[measured] Sr3B2SiO8 (powder, 298 K): volume thermal expansion coefficient = 36.1 10⁻⁶/K
[measured] KCr(SO4)2(H2O)12 (85 to 290 K): volume thermal expansion coefficient = 36.5 10⁻⁶/K
[measured] ZrScW2PO12 (Pbcn, orthorhombic, 303 to 873 K): volume thermal expansion coefficient = -5.26 10⁻⁶/K
[measured] NbO2 (tetragonal): volume thermal expansion coefficient = 14.3 10⁻⁶/K
[measured] CaO (lime, 298 K): volume thermal expansion coefficient = 34.1 10⁻⁶/K
[measured] Au (solid at the melting point): volume thermal expansion coefficient = 58 10⁻⁶/K
[measured] PbTi0.95Fe0.05O3 (tetragonal, 298 to 748 K): volume thermal expansion coefficient = -14.9 10⁻⁶/K
[measured] SO3 (γ, 83 to 195 K): volume thermal expansion coefficient = 280 10⁻⁶/K
[measured] PbFe12O19 (powder, M-type hexaferrite, 298 to 1273 K): volume thermal expansion coefficient = 40.46 10⁻⁶/K
[measured] PbO (293 K): volume thermal expansion coefficient = 55 10⁻⁶/K
[measured] CaCl2 (Pnnm, orthorhombic C35, 293 to 423 K): volume thermal expansion coefficient = 67 10⁻⁶/K
[measured] KMg3(Si3Al)O10F2 (C2/m, fluor-phlogopite, mean, above 400 C): volume thermal expansion coefficient = 30.6 10⁻⁶/K
[measured] CdI2 (293 to 423 K): volume thermal expansion coefficient = 107 10⁻⁶/K
[measured] SmBa2Cu3O6.9 (powder, 182 to 293 K): volume thermal expansion coefficient = 30.2 10⁻⁶/K
[measured] Pb5Ge3O11 (trigonal, 298 K): volume thermal expansion coefficient = 23.3 10⁻⁶/K
[measured] SiO2 (amorphous, 273 to 1273 K): volume thermal expansion coefficient = 1.62 10⁻⁶/K